compound	density (lab-measured) [g/cm³]
ZnS (F-43m, sphalerite, specific gravity of mineral)	4
CdTe (300 K)	5.86